CdTe (under 0.5 atm Cd vapour) | experimental | melting point 1092 °C
Rh2Si | experimental | melting point 1622 °C
HgI2 (yellow, orthorhombic) | experimental | melting point 257 °C
LuBr3 (trigonal) | experimental | melting point 960 °C
TlPbBiTe3 (cubic) | experimental | melting point 635 °C
WC (incongruent, W2C eutectic and C found after melting) | experimental | melting point 2840 °C
HfC | experimental | melting point 3930 °C
YbTe | experimental | melting point 1738 °C
Ga (orthorhombic, triple point) | experimental | melting point 29.767 °C
Ti2P (incongruent) | experimental | melting point 1920 °C
K2CdI4 (incongruent) | experimental | melting point 272 °C
Rh (freezing point) | experimental | melting point 1960 °C